Reported measurements

Task: give the experimental result for Ca4B10O19(H2O)7 (at 589 nm, priceite, natural, Panderma, middle principal value).
Answer: refractive index 1.6

Q: What refractive index has been measured for Al2O3 (sapphire, near infrared transmission peak)?
A: 1.7.

Task: give the experimental result for NaF (at 300 nm, cubic).
Answer: refractive index 1.3

Q: What refractive index has been measured for InP (amorphous, film, zero-frequency limit, electronic part only, 298 K)?
A: 3.5.